Reported measurements

Task: give the experimental result for Pu (monoclinic, lower-temperature monoclinic allotrope).
Answer: unit cell a = 6.18 Å

Task: give the experimental result for CaFe4O7 (monoclinic).
Answer: unit cell a = 10.409 Å, b = 6.005 Å, c = 31.64 Å

Task: give the experimental result for As2O5 (orthorhombic).
Answer: unit cell a = 8.454 Å, b = 8.645 Å, c = 4.629 Å

Q: What unit cell has been measured for Cu8GeS6 (β, cubic)?
A: a = 9.935 Å.

Task: give the experimental result for CaLiAl2(AlBeSi2)O10(OH)2 (bityite, 2M1 polytype).
Answer: unit cell a = 4.98 Å, b = 8.67 Å

Task: give the experimental result for Sn4.11Bi22.60Se38 (monoclinic).
Answer: unit cell a = 28.141 Å, b = 4.182 Å, c = 21.181 Å

Q: What unit cell has been measured for CuSe2 (Pa-3, pyrite, synthesized under high pressure)?
A: a = 6.123 Å.

Task: give the experimental result for Eu2Al1.778Si8.889O1.111N14.222 (orthorhombic, orthorhombic substructure cell of commensurate composite crystal).
Answer: unit cell a = 4.899 Å, b = 9.036 Å, c = 7.468 Å

Task: give the experimental result for RuSr2GdCu2O8 (P4/mmm, polycrystal).
Answer: unit cell a = 3.836 Å, c = 11.54 Å

Q: What unit cell has been measured for CaMoO4 (I41/a)?
A: a = 5.23 Å, c = 11.44 Å.

Q: What unit cell has been measured for LiAsO3 (R-3, trigonal)?
A: a = 4.808 Å, c = 14.21 Å.

Task: give the experimental result for (NH4)3AlF6 (J2_1 or related cubic structure).
Answer: unit cell a = 8.92 Å